CuFeS2 (I-42d, chalcopyrite, 313 K) | lab-measured | linear thermal expansion coefficient 17.1 10⁻⁶/K
PbSe (298 K) | lab-measured | linear thermal expansion coefficient 19.5 10⁻⁶/K
CaCO3 (aragonite, along principal axis 2 of 3) | lab-measured | linear thermal expansion coefficient 16 10⁻⁶/K
EuSe (Fm-3m, cubic) | lab-measured | linear thermal expansion coefficient 13.1 10⁻⁶/K
CeB6 (mean from 293 K to the range 773-1073 K) | lab-measured | linear thermal expansion coefficient 7.3 10⁻⁶/K
Tl (323 K) | lab-measured | linear thermal expansion coefficient 31.3 10⁻⁶/K
Mn3Al2(SiO4)3 (spessartine, 298 K) | lab-measured | linear thermal expansion coefficient 7.8 10⁻⁶/K
Au (273 K) | lab-measured | linear thermal expansion coefficient 14.14 10⁻⁶/K
Sc2O3 | lab-measured | linear thermal expansion coefficient 9.4 10⁻⁶/K
Ba (75 K) | lab-measured | linear thermal expansion coefficient 16.75 10⁻⁶/K
Tl (along c, 4 K) | lab-measured | linear thermal expansion coefficient 2.4 10⁻⁶/K
MgO (825 K) | lab-measured | linear thermal expansion coefficient 14.6 10⁻⁶/K
Zn (293 K) | lab-measured | linear thermal expansion coefficient 27.4 10⁻⁶/K
KCl (273 K) | lab-measured | linear thermal expansion coefficient 35.7 10⁻⁶/K
Al (273 to 373 K) | lab-measured | linear thermal expansion coefficient 23.2 10⁻⁶/K
MgO (ceramic, periclase, mean, sintered, fairly high purity, 273 to 2073 K) | lab-measured | linear thermal expansion coefficient 16 10⁻⁶/K
SiO2 (quartz, along c, 273 to 353 K) | lab-measured | linear thermal expansion coefficient 7.9 10⁻⁶/K
C (graphite, mean up to 1000 C) | lab-measured | linear thermal expansion coefficient 4 10⁻⁶/K
Si3N4 (P63/m, β, bulk, 298 to 1773 K) | lab-measured | linear thermal expansion coefficient 3.66 10⁻⁶/K
LaSi2 (748 to 1173 K) | lab-measured | linear thermal expansion coefficient 8.1 10⁻⁶/K
SiC (P63mc, moissanite) | lab-measured | linear thermal expansion coefficient 2.8 10⁻⁶/K
La0.7Pb0.3FeO3 (in air, oxygen-deficient (O3-delta), 1073 to 1273 K) | lab-measured | linear thermal expansion coefficient 10.1 10⁻⁶/K
Nb (Im-3m, bcc, 273 to 673 K) | lab-measured | linear thermal expansion coefficient 7.39 10⁻⁶/K
SiO2 (quartz, along a) | lab-measured | linear thermal expansion coefficient 12.38 10⁻⁶/K